formula & method & density [g/cm³] \\
\hline
As & experiment & 5.9 \\